InSb (F-43m, zincblende, direct, 4.2 K) | experimental | band gap 0.24 eV
Ba2SnSe3F2 (orthorhombic) | experimental | band gap 2.49 eV
InSe | experimental | band gap 1.2 eV
In0.91Al0.09N (P63mc, film, 2.4e+18 carriers per cm³, wurtzite, zero-density gap, corrected for Burstein-Moss shift and band-gap renormalization, spectroscopic ellipsometry, 298 K) | experimental | band gap 0.88 eV
Si (thermal gap, from conductivity, 300 K) | experimental | band gap 1.09 eV
ZnSnP2 (I-42d, chalcopyrite, direct, electroreflectance, 300 K) | experimental | band gap 1.66 eV
InGaZnO4 (R-3m) | experimental | band gap 3.5 eV
ReSi2 (film, indirect, phase may be ReSi1.75, optical absorption) | experimental | band gap 0.12 eV
MoO3 | experimental | band gap 3.2 eV
GaAs0.61P0.39 | experimental | band gap 1.9 eV
Ag2O (Pn-3m, cuprite type) | experimental | band gap 1.5 eV
InP (F-43m, zinc-blende) | experimental | band gap 1.29 eV